Values from experiment

## Mo0.95Re0.05S2 (2p3/2, S connected to a Re atom, for S)
Experimental results
core-level binding energy: 162 eV

## NiO (film, Ni 2p3/2, fitted component of mixed corrosion film on Ni-20%Cu, 20 h in NaCl solution, for Ni)
Experimental results
core-level binding energy: 853.9 eV

## Cr (film, 2p3/2, elemental Cr in Co-Cr coating, for Cr)
Experimental results
core-level binding energy: 574.4 eV

## Hg(IO3)2 (Hg 5d, first signal, ionization energy corrected for charging, for Hg)
Experimental results
core-level binding energy: 14.1 eV

## GaN (1s, sample average composition Ga0.95N, for N)
Experimental results
core-level binding energy: 397.5 eV

## PdS (Pd 3d5/2, referenced to Pd metal at 335.5 eV, for Pd)
Experimental results
core-level binding energy: 336.6 eV

## Au (polycrystal, 4f7/2, relative to Fermi energy, for Au)
Experimental results
core-level binding energy: 84 eV

## Na3PO4 (2p, for P)
Experimental results
core-level binding energy: 132.1 eV

## Th (5p1/2, one-particle approximation not valid, for Th)
Experimental results
core-level binding energy: 229 eV

## Hf (4p1/2, for Hf)
Experimental results
core-level binding energy: 438.2 eV

## CsCl (3d3/2, for Cs)
Experimental results
core-level binding energy: 737.4 eV

## Mg3Nd2(NO3)12(H2O)24 (3d3/2, relative to vacuum level, for Nd)
Experimental results
core-level binding energy: 1011.3 eV

## LiNi0.45Co0.15Mn0.4O2 (R-3m, 2p3/2, Ni2+ component, for Ni)
Experimental results
core-level binding energy: 853.5 eV

## Te (4s, for Te)
Experimental results
core-level binding energy: 168 eV

## Gd2(SO4)3 (4d5/2, for Gd)
Experimental results
core-level binding energy: 145.9 eV

## Ta (4p3/2, for Ta)
Experimental results
core-level binding energy: 403 eV